{"formula": "ZnO (hexagonal, 293 K)", "source": "measured", "density [g/cm³]": 5.7}
{"formula": "Si3N4 (amorphous, film, laser CVD film, hydrogenated, 5 at.% O, 4 at.% C)", "source": "measured", "density [g/cm³]": 2.4}
{"formula": "Zn3N2 (cubic)", "source": "measured", "density [g/cm³]": 6.222}
{"formula": "Fe3O4 (magnetite, given as specific gravity)", "source": "measured", "density [g/cm³]": 5.2}
{"formula": "Ca(H2PO4)2(H2O) (P-1, triclinic)", "source": "measured", "density [g/cm³]": 2.23}
{"formula": "Ce2(SO4)3(H2O)8 (Cmce, orthorhombic)", "source": "measured", "density [g/cm³]": 2.88}
{"formula": "Ag0.930Pt0.070", "source": "measured", "density [g/cm³]": 11.2}
{"formula": "Cr2O3", "source": "measured", "density [g/cm³]": 5.23}
{"formula": "UO4(H2O)2 (metastudtite)", "source": "measured", "density [g/cm³]": 4.67}
{"formula": "(NH4)2PoCl6", "source": "measured", "density [g/cm³]": 2.76}
{"formula": "K2.4Ga2.4Ge1.6S8 (tetragonal, X-ray density)", "source": "measured", "density [g/cm³]": 2.844}
{"formula": "BaSO4 (298 K)", "source": "measured", "density [g/cm³]": 4.49}
{"formula": "NH4HSO4", "source": "measured", "density [g/cm³]": 1.788}
{"formula": "Cd4SiS6 (monoclinic, calculated from lattice parameters)", "source": "measured", "density [g/cm³]": 4.446}
{"formula": "MnF2", "source": "measured", "density [g/cm³]": 3.98}
{"formula": "NaOH", "source": "measured", "density [g/cm³]": 2.03}
{"formula": "MgCO3 (294.6 K)", "source": "measured", "density [g/cm³]": 2.98}
{"formula": "LiAlSi2O6 (β-spodumene, tetragonal)", "source": "measured", "density [g/cm³]": 2.4}
{"formula": "Zr (1373 K)", "source": "measured", "density [g/cm³]": 6.39}
{"formula": "SiC (F-43m, β, cubic, theoretical density)", "source": "measured", "density [g/cm³]": 3.21}
{"formula": "ZrO2 (tetragonal, theoretical (fully dense))", "source": "measured", "density [g/cm³]": 6.1}
{"formula": "La (P63/mmc, hcp, 298 K)", "source": "measured", "density [g/cm³]": 6.174}
{"formula": "W5Si3 (298 K)", "source": "measured", "density [g/cm³]": 14.4}
{"formula": "GeO2 (amorphous, vitreous, 298 K)", "source": "measured", "density [g/cm³]": 3.637}